{"formula": "Ru (P63/mmc, hcp, diffraction, 298 K)", "source": "experimental", "Debye temperature [K]": 495}
{"formula": "NaCl (Fm-3m, NaCl structure, from room-temperature elastic constants, elastic, 298 K)", "source": "experimental", "Debye temperature [K]": 322}
{"formula": "KCl (sylvite)", "source": "experimental", "Debye temperature [K]": 230}
{"formula": "Na (low-temperature limit, may be partly transformed to hcp, calorimetric)", "source": "experimental", "Debye temperature [K]": 158}